Researchers measured ZrC (cubic) and found that its resistivity is 70 μΩ cm.
When Y (hexagonal, along c) is measured, the resistivity is 35 μΩ cm.
When Ni0.444Co0.245Fe0.311 (baked, nominal composition) is measured, the resistivity is 19 μΩ cm.
Researchers measured Pb (ideal resistivity, 150 K) and found that its resistivity is 9.95 μΩ cm.